Values from experiment

CoFe (Pm-3m, polycrystal, CsCl, for Fe, 928 to 995 K) | measured | activation energy of diffusion 556.8 kJ/mol
ZnO (oxygen pressure 26.5-30 kPa, for O, 1423 to 1673 K) | measured | activation energy of diffusion 395 kJ/mol
NbGe2 (polycrystal, interdiffusion, for Ge, 1243 to 1723 K) | measured | activation energy of diffusion 161 kJ/mol
Ni0.99W0.01 (chemical interdiffusion, for W, 1273 to 1589 K) | measured | activation energy of diffusion 303 kJ/mol
Co (polycrystal, ferromagnetic and paramagnetic ranges, for Pt, 1354 to 1481 K) | measured | activation energy of diffusion 279.3 kJ/mol
Ti (β, low-temperature term of two-exponential fit, for Sc, 1200 to 1560 K) | measured | activation energy of diffusion 137 kJ/mol
Ag0.945Tl0.055 (polycrystal, for Ag, 913 to 1073 K) | measured | activation energy of diffusion 157.4 kJ/mol
Co0.798Ni0.202 (for Co, 1363 to 1519 K) | measured | activation energy of diffusion 297.3 kJ/mol
Pb0.916Sn0.084 (polycrystal, for Ag, 423 to 573 K) | measured | activation energy of diffusion 56 kJ/mol
Nb (Im-3m, bcc, for C) | measured | activation energy of diffusion 142 kJ/mol
Co0.798Ni0.202 (for Ni, 1137 to 1261 K) | measured | activation energy of diffusion 291.8 kJ/mol
Fe32.8Co67.2 (polycrystal, fcc, for Co, 1333 to 1583 K) | measured | activation energy of diffusion 265 kJ/mol
SiO2 (quartz, cosmogenic 3He, for He, 423 to 923 K) | measured | activation energy of diffusion 105.8 kJ/mol
Mo0.29Pd0.71 (chemical interdiffusion, for Mo, 1273 to 1873 K) | measured | activation energy of diffusion 177.9 kJ/mol
CaF2 (for Xe, 973 to 1213 K) | measured | activation energy of diffusion 578.6 kJ/mol
NiO (for Ni, 1455 to 2035 K) | measured | activation energy of diffusion 254.56 kJ/mol
Ti0.867Mn0.133 (for Ti) | measured | activation energy of diffusion 172.1 kJ/mol
Ti (α, N composition range varies with temperature, for N, 1623 to 1973 K) | measured | activation energy of diffusion 238.6 kJ/mol
TiTaCrZrAlRu (film, 7 nm barrier film between Cu and Si, for Cu) | measured | activation energy of diffusion 163 kJ/mol
Ni (for Fe, 1213 to 1373 K) | measured | activation energy of diffusion 255.4 kJ/mol
Fe (γ, for C) | measured | activation energy of diffusion 140 kJ/mol
Fe (Im-3m, bcc, paramagnetic state, for Mo) | measured | activation energy of diffusion 225.5 kJ/mol
V (for Co, 1298 to 2126 K) | measured | activation energy of diffusion 295 kJ/mol
Fe (Im-3m, bcc, tracer diffusivity in ferrite, for C) | measured | activation energy of diffusion 80 kJ/mol